composition, source, piezoelectric coefficient d33 [pC/N]
Bi0.36Pb0.64Sc0.36Ti0.64O3 (ceramic), experimental, 450
Bi0.75Ba0.25Fe0.75Ti0.25O3, experimental, 47
"PbZr0.49Ti0.51O3 (film, oriented film on substrate, along [111])", experimental, 50
"CaBi4Ti4O15 (ceramic, poled ceramic)", experimental, 14
"K0.46305Na0.46305Li0.0539Ag0.02Nb0.98Sb0.02O3 (ceramic, perovskite)", experimental, 230
"PbTiO3 (perovskite, 298 K)", experimental, 56
"BaTiO3 (ceramic, poled)", experimental, 130
"ZnO (bulk (0001) reference sample, effective coefficient, along c)", experimental, 9.9
"Bi0.43Pb0.57Sc0.43Ti0.57O3 ([001] poled, domain engineered, along [001])", experimental, 1150
"PbMg0.24Nb0.48Ti0.28O3 (PMN-28%PT, orthorhombic-type constants)", experimental, 850
Bi0.44Na0.44Pb0.12TiO3 (ceramic), experimental, 107
"Ca3(VO4)2 (R3c, II, trigonal)", experimental, -2
"K0.44Na0.52Li0.04Nb0.86Ta0.10Sb0.04O3 (ceramic, textured, by reactive templated grain growth)", experimental, 416
"BaTiO3 (hydrothermal, grain size 1-2 um)", experimental, 460
"BaTiO3 (film, effective value, substrate-clamped film on Pt/Ti/SiO2/Si, 298 K)", experimental, 30
"PbZn0.3033Nb0.6067Ti0.09O3 (tetragonal perovskite, poled along pseudocubic [001], along [001], 403 K)", experimental, 795
"ZnO (P63mc, wurtzite)", experimental, 12
Bi0.625Sr0.375Fe0.625Ti0.375O3 (response unstable with time), experimental, 69
"(K0.44Na0.52Li0.04)(Nb0.86Ta0.10Sb0.04)O3 (ceramic, tetragonal perovskite, untextured)", experimental, 300
"Bi0.34Sc0.34Pb0.66Ti0.66O3 (ceramic, tetragonal perovskite)", experimental, 260
"K0.5Na0.5NbO3 (ceramic, 1 mol% ZnO added, 97% dense)", experimental, 117
"Bi0.7K0.3Fe0.4Ti0.6O3 (dynamic d33 from strain, approximate)", experimental, 250
"Ba0.945Ca0.055Sn0.09Ti0.91O3 (ceramic, R-O-T phase boundary)", experimental, 630
"PbNi0.1667Nb0.3333Ti0.345Zr0.155O3 (ceramic, reported in pm/V)", experimental, 1100
"Pb(Mg0.3333Nb0.6667)0.67Ti0.33O3 (rhombohedral perovskite, polydomain, poled along [001], macroscopic 4mm, 298 K)", experimental, 2820
"PbZn0.0667Nb0.1333Zr0.4Ti0.4O3 (ceramic, perovskite, doped with 0.8 wt% CoCO3, sintered at 1100 C)", experimental, 451
"Ba0.07K0.45Bi0.47TiO3 (ceramic, 298 K)", experimental, 140
"Bi0.7Ba0.3Fe0.7Ti0.3O3 (ceramic, coarse-grained)", experimental, 210
"Na0.48K0.48Ba0.02Bi0.01Ag0.01Nb0.8928Sb0.0672Zr0.04O3 (ceramic, textured thick film)", experimental, 805
"PbTiO3 (ceramic, perovskite, sintered pellet, 95-98% dense, 298 K)", experimental, 45
LiNbO3 (point group 3m), experimental, 6
"Na0.4925Bi0.5075Zn0.0075Ti0.9925O3 (along [001], 298 K)", experimental, 121